Values from experiment

Experiment gives Fe80B10Zr10 (amorphous) a saturation magnetostriction of 10 10⁻⁶. Experiments find that Ni0.796Fe0.204 (cooled at 1.2 C/h, more nearly ordered, along [100], 298 K) has a saturation magnetostriction of 8.2 10⁻⁶. Experiment gives Fe65Co35 a saturation magnetostriction of 50 10⁻⁶. Experiment gives Fe0.311Ni0.689 (polycrystal, 87 K) a saturation magnetostriction of 13 10⁻⁶.